Values from experiment

NaFePO4 (at 589 nm, maricite, greatest principal value) | experimental | refractive index 1.698
KHCO3 (P21/c, at 589 nm, monoclinic, least principal value) | experimental | refractive index 1.38
MoSi2 (in the basal plane) | experimental | refractive index 4.752
Ca2Mn2B4O7(OH)6 (Pbam, at 589 nm, roweite, greatest principal value) | experimental | refractive index 1.66
Na3AlF6 (at 589 nm, cryolite, single listed index) | experimental | refractive index 1.34
K2(UO2)2(VO4)2(H2O)3 (P21/c, at 589 nm, carnotite, greatest principal value) | experimental | refractive index 1.95
GaP (F-43m, at 344 nm, zinc-blende) | experimental | refractive index 5.19
UO2SO3(H2O)4.5 (at 589 nm, least principal value) | experimental | refractive index 1.559
ZrSiO4 (I41/amd, at 589 nm, zircon, along c) | experimental | refractive index 1.988
Na2MgSiO4 (at 589 nm) | experimental | refractive index 1.523
AlSb (at 1100 nm, 300 K) | experimental | refractive index 3.445
CeO2 (at 550 nm) | experimental | refractive index 2.18